Experimental results

[lab-measured] AlCl3(H2O)6 (hexagonal): unit cell = a = 11.827 Å, c = 11.895 Å
[lab-measured] AlF3(H2O)3 (hexagonal): unit cell = a = 9.234 Å, c = 9.362 Å
[lab-measured] Na2Si2O5 (natrosilite (β), natural): unit cell = a = 12.3 Å, b = 4.88 Å
[lab-measured] RbFeF4 (α, orthorhombic, 298 K): unit cell = a = 7.65 Å
[lab-measured] YBa2(Cu0.98Co0.02)3O7 (polycrystal, orthorhombic 123, oxygen-annealed, nominal oxygen content 7): unit cell = a = 3.858 Å, b = 3.882 Å, c = 11.64 Å
[lab-measured] Dy6CoSi2S14 (hexagonal): unit cell = a = 9.787 Å, c = 5.657 Å
[lab-measured] CdGaF5(H2O)7 (triclinic): unit cell = a = 5.949 Å, b = 9.362 Å, c = 10.033 Å
[lab-measured] La1.5Ca0.5Co0.97Fe0.03O4 (nominal composition, excess oxygen): unit cell = c = 12.336 Å
[lab-measured] Ag2O (Pn-3m, cuprite type): unit cell = a = 4.736 Å
[lab-measured] FeNb3S6 (P6322): unit cell = a = 5.761 Å, c = 12.201 Å
[lab-measured] Mn5O8(OH)2 (double-layer, similar to C6, c is the layer spacing): unit cell = c = 7.45 Å
[lab-measured] Kr (Fm-3m, fcc (A1), 82 K): unit cell = a = 5.695 Å